Reported measurements

Experiment gives Si3N4 (single crystal or bulk) a Poisson's ratio of 0.22.
Experiments find that Nb has a Poisson's ratio of 0.38.
Experiments find that K (83 K) has a Poisson's ratio of 0.35.
Experiments find that LiYF4 has a Poisson's ratio of 0.32.
Experiment gives C (graphite, along c) a Poisson's ratio of 0.012.
Experiments find that SiO2 (quartz, -S13/S11, stress along a, strain along c, along a, 298 K) has a Poisson's ratio of 0.1.
Experiment gives AlN (P63mc, (0001) face, wurtzite) a Poisson's ratio of 0.287.
Experiments find that Al (300 K) has a Poisson's ratio of 0.346.